Experimental results

- SrFe4Cr8O19 (2b site, paramagnetic, for Fe, 295 K): quadrupole splitting (experimental) 2.2 mm/s
- FeCl2 (just above magnetic transition temperature, for Fe): quadrupole splitting (experimental) 1.03 mm/s
- Fe0.875S (monoclinic pyrrhotite, magnetically split, 304 kG site, 27% of Fe, for Fe, 298 K): quadrupole splitting (experimental) 0.02 mm/s
- Fe0.35V2O5 (C2/m, powder, θ, first of two doublets, for Fe, 293 K): quadrupole splitting (experimental) 1.1 mm/s
- (Mg0.99Fe0.01)3Si2O5(OH)4 (antigorite, octahedral Fe2+, for Fe, 298 K): quadrupole splitting (experimental) 2.7 mm/s
- KAl3Si3O10(OH)2 (muscovite, Fe2+ impurity, trans octahedral site, for Fe, 298 K): quadrupole splitting (experimental) 2.14 mm/s
- Gd1.85Sr0.15Cu0.99Fe0.01O4 (polycrystal, T', E site (fourfold), for Fe, 295 K): quadrupole splitting (experimental) 1.7 mm/s
- Fe3(PO4)2(OH)2(H2O)8 (ferrolaueite, Fe2+, 19% area, natural mineral, for Fe, 298 K): quadrupole splitting (experimental) 3.1 mm/s
- FeCl3(H2O)3 (for Fe, 298 K): quadrupole splitting (experimental) 0.36 mm/s
- SnF4(IF5)2 (for Sn): quadrupole splitting (experimental) 1.08 mm/s
- HfTe3O8 (for Te, 80 K): quadrupole splitting (experimental) 7.1 mm/s
- Fe2TiO5 (powder, pseudobrookite, orthorhombic, 4c site, prepared at 900 °C for 4 h, for Fe, 298 K): quadrupole splitting (experimental) 0.53 mm/s
- ZnFeF5(H2O)2 (Fe3+ site, for Fe, 297 K): quadrupole splitting (experimental) 0.587 mm/s
- Gd1.85Sr0.15Cu0.99Fe0.01O4 (polycrystal, T', D site (interstitial oxygen), for Fe, 295 K): quadrupole splitting (experimental) 0.7 mm/s
- FeNb0.8W0.2O4 (intermediate-valence Fe doublet, for Fe, 77 K): quadrupole splitting (experimental) 2.12 mm/s
- FeSO4(H2O) (szomolnokite, for Fe): quadrupole splitting (experimental) 2.708 mm/s
- FeIn2S4 (Fd-3m, thiospinel (indite), high-spin octahedral Fe2+, for Fe, 295 K): quadrupole splitting (experimental) 3.27 mm/s
- FeOOH (powder, lepidocrocite (γ), in mixture with magnetite, for Fe, 150 K): quadrupole splitting (experimental) 0.57 mm/s
- Mg0.44Fe0.20Ca0.36SiO3 (augite, Fe2+ at M1 site, natural sample, for Fe, 77 K): quadrupole splitting (experimental) 2.92 mm/s
- Fe5Zn21 (F-43m, gamma-1, site A, nominal composition, for Fe): quadrupole splitting (experimental) 0.079 mm/s
- CuFeS2 (I-42d, chalcopyrite, magnetically split spectrum, for Fe, 298 K): quadrupole splitting (experimental) 0.05 mm/s
- LiFePO4 (triphylite, Fe2+ at Fe site, natural sample with 92% area, for Fe): quadrupole splitting (experimental) 2.98 mm/s
- TbCo3FeB (2c site, for Fe, 85 K): quadrupole splitting (experimental) 1.072 mm/s
- CaZrNbFeO7 (polycrystal, zirconolite, octahedral Fe site, for Fe, 298 K): quadrupole splitting (experimental) 0.78 mm/s